{"formula": "GaAs (F-43m, zincblende, 0 K)", "source": "measured", "band gap [eV]": 1.5}
{"formula": "CuInSe2 (film, solution-deposited from capped nanocrystals, annealed at 500 C)", "source": "measured", "band gap [eV]": 1.01}
{"formula": "CdS (direct, 0 K)", "source": "measured", "band gap [eV]": 2.58}
{"formula": "CdSe (P63mc, wurtzite)", "source": "measured", "band gap [eV]": 1.71}
{"formula": "Se", "source": "measured", "band gap [eV]": 1.7}
{"formula": "InAs (F-43m, zincblende, conduction minimum Γ1, 300 K)", "source": "measured", "band gap [eV]": 0.36}
{"formula": "Ag2Te (α, monoclinic)", "source": "measured", "band gap [eV]": 0.1}
{"formula": "Cu2O (Pn-3m, cuprite, direct, 300 K)", "source": "measured", "band gap [eV]": 2.2}
{"formula": "KTaO3 (interband Faraday rotation, 77 K)", "source": "measured", "band gap [eV]": 3.79}
{"formula": "Cu2MgSnS4", "source": "measured", "band gap [eV]": 1.6}
{"formula": "InP (F-43m, zincblende)", "source": "measured", "band gap [eV]": 1.4}
{"formula": "SbSI (ferroelectric, indirect, light polarised parallel to c, indirect absorption edge analysis, along c, 93 K)", "source": "measured", "band gap [eV]": 2.02}